Values from experiment

According to lab measurements, GdNiIn (P-62m, polycrystal, ZrNiAl type, dilute 111Cd probe at In site, low-temperature saturation value, for Cd) has a hyperfine field of 11.5 T.

In the laboratory, Ti0.875Fe0.125O2 (P42/mnm, polycrystal, rutile, Fe3+ distributed sextet, for Fe, 4.3 K) shows a hyperfine field of 43 T.

In the laboratory, Fe2O3 (hematite, natural hematite within volcanic rock, near ambient temperature, for Fe) shows a hyperfine field of 51.9 T.

According to lab measurements, BaFe12O19 (hexaferrite, 4f2 site, for Fe, 80 K) has a hyperfine field of 54.3 T.

According to lab measurements, Tb3Fe27Cr2 (polycrystal, average over Fe sites, for Fe, 4.2 K) has a hyperfine field of 26.7 T.

In the laboratory, Gd3Fe5O12 (Ia-3d, powder, garnet, 24d site, for Fe) shows a hyperfine field of 40.2 T.

In the laboratory, Fe2O3 (R-3c, powder, haematite, non-milled sample, weakly ferromagnetic state, for Fe, 298 K) shows a hyperfine field of 51.5 T.

According to lab measurements, Fe0.55Mn0.425Al0.025 (powder, fcc, mean of field distribution, disordered quenched alloy, nominal composition, for Fe, 298 K) has a hyperfine field of 2.808 T.

In the laboratory, Fe1.50Cr0.50O3 (α (haematite), sextet, for Fe, 300 K) shows a hyperfine field of 50.9 T.

In the laboratory, Fe2O3 (R-3c, hematite, corundum type, approximate, for Fe, 80 K) shows a hyperfine field of 54 T.

According to lab measurements, Fe0.5Co0.5 (powder, mechanically alloyed, nanocrystalline, mean of field distribution, for Fe, 298 K) has a hyperfine field of 34.7 T.

In the laboratory, LiFe2F6 (tri-rutile, Fe2+ site, for Fe, 4.2 K) shows a hyperfine field of 24 T.

According to lab measurements, Pr2Fe14B (16k2 site, for Fe, 298 K) has a hyperfine field of 29.5 T.

According to lab measurements, CoGaFeO4 (Fd-3m, spinel, A site, mean, zero applied field, low temperature, for Fe) has a hyperfine field of 50.1 T.

According to lab measurements, FeOOH (goethite, corrosion product in mixed deposit, for Fe, 300 K) has a hyperfine field of 35.8 T.

In the laboratory, Fe2.875Cr0.125Al0.5Si0.5 (Fe with 7 Fe nearest neighbours (disorder component), for Fe, 298 K) shows a hyperfine field of 25.2 T.

According to lab measurements, CoGa1.2Fe0.8O4 (Fd-3m, spinel, A site, mean, zero applied field, low temperature, for Fe) has a hyperfine field of 49 T.

In the laboratory, FeOOH (δ (ferroxyhite), second of two sublattices, for Fe, 4.2 K) shows a hyperfine field of 50.8 T.

In the laboratory, Fe3O3.995 (powder, magnetite, tetrahedral Fe3+ site, slightly oxygen-deficient, for Fe, 673 K) shows a hyperfine field of 35.4 T.

In the laboratory, La0.2Ca0.8FeO2.6 (tetrahedral site, for Fe, 295 K) shows a hyperfine field of 43.1 T.

According to lab measurements, Dy1.13Fe4B4 (for Dy, 4.2 K) has a hyperfine field of 556 T.

In the laboratory, Y1.5Gd1.5Al0.4Cr0.4Fe4.2O12 (Ia-3d, powder, garnet, octahedral (a) site, for Fe, 298 K) shows a hyperfine field of 46 T.

According to lab measurements, Fe3Si (site A, component in multiphase sample, possibly amorphous, for Fe) has a hyperfine field of 20.2 T.

According to lab measurements, Y3Fe5O12 (Ia-3d, powder, garnet, tetrahedral 24(d) site, for Fe, 298 K) has a hyperfine field of 39.6 T.

In the laboratory, BaFe12O19 (ceramic, 2b trigonal bipyramidal site, for Fe) shows a hyperfine field of 40.65 T.

According to lab measurements, Fe0.6Mn0.315Al0.075C0.01 (polycrystal, fcc austenite, mean of hyperfine field distribution, for Fe, 298 K) has a hyperfine field of 2.39 T.

According to lab measurements, Y3Fe5O12 (garnet, octahedral B site, for Fe) has a hyperfine field of 55 T.

In the laboratory, GdAg0.5In0.5 (dilute 119Sn impurity in host, for Sn, 5 K) shows a hyperfine field of 32.4 T.

According to lab measurements, Fe (pure iron host, for Fe) has a hyperfine field of 33.9 T.

In the laboratory, CuFe2O4 (tetragonal, sextet with the smaller isomer shift, for Fe) shows a hyperfine field of 48.1 T.

In the laboratory, EuTe (ferromagnetic NNNN spin structure, for Eu) shows a hyperfine field of 30.6 T.

According to lab measurements, Li0.5Mg0.15Cr1.25Fe1.15O4 (ceramic, spinel, octahedral B site, for Fe, 77 K) has a hyperfine field of 50.4 T.